Values from experiment

| composition | zone-centre LO phonon [cm⁻¹], measured |
|---|---|
| LiBr | 325 |
| InP (bulk reference value) | 345 |
| ZnTe (F-43m, sphalerite) | 202 |
| SiC (α, wurtzite, E1 (E perpendicular to c)) | 970 |
| Al0.54Ga0.46As (AlAs-like mode) | 390.1 |
| GaSb (cubic, 298 K) | 232.6 |
| BaF2 (Fm-3m, fluorite, 298 K) | 344 |
| AlN (P63mc, film, wurtzite, A1) | 890.9 |
| AgBr (Fm-3m, NaCl type) | 138 |
| ZnTe (cubic, 298 K) | 207 |
| GaP (F-43m, zincblende, 300 K) | 401.9 |
| CaF2 (Fm-3m, fluorite, 298 K) | 463 |
| AlSb (F-43m, zincblende, 300 K) | 338 |
| ZnO (P63mc, wurtzite, A1, 298 K) | 576 |
| GaP (300 K) | 402 |
| InP | 348.5 |
| InP (semi-insulating, Fe-doped, 298 K) | 344.5 |
| CaF2 (Fm-3m, fluorite, 200 K) | 468 |
| NaCl (Fm-3m, NaCl structure, 298 K) | 260 |
| NaF (Fm-3m) | 414 |
| Ga0.47In0.53As (InAs-like mode, epitaxial layer) | 236 |
| InAs (F-43m, zincblende, 298 K) | 237 |
| GaN (film, cubic, film on GaAs) | 736 |
| KCl | 211 |
| KI (cubic) | 139 |
| LiBr | 324 |
| CdS (P63mc, wurtzite, E1, bulk) | 305 |
| SiC (F-43m, film, 3C, epilayer on Si(100)) | 973 |
| AlN (P63mc, wurtzite, E1, zero-pressure intercept of linear pressure fit; LO modes poorly resolved) | 895 |
| CuCl (approximate) | 202 |
| ZnS0.06Se0.94 (Se-like (ZnSe-like) mode of two-mode mixed crystal) | 250 |
| GaN (P63mc, film, wurtzite, A1, C-doped 1e18 cm-3, on SiC substrate, 298 K) | 733.6 |